Laboratory data

Bi2Sr2CaCu2O8 (2212, Pb-free, nominal composition) was studied experimentally, and its superconducting temperature equals 80 K.
As measured, Nb3Al (Pm-3n, A15, annealed) is found to have a superconducting temperature of 19.1 K.
As measured, Cd (P63/mmc, hcp) is found to have a superconducting temperature of 0.55 K.
Nb0.95Au0.05 (Im-3m, A2, arc-melted, quick-quenched) was studied experimentally, and its superconducting temperature equals 6 K.
Bi2Sr2CaCu2O8 (Bi-2212, underdoped) was studied experimentally, and its superconducting temperature equals 92 K.
HgBa2CuO4 (oxygen-excess HgBa2CuO4+delta) was studied experimentally, and its superconducting temperature equals 94 K.
YBa2Cu3O7 (oxygen content 7-δ) was studied experimentally, and its superconducting temperature equals 93 K.
As measured, Bi2Sr2CaCu2O8 (oxygen excess delta) is found to have a superconducting temperature of 87 K.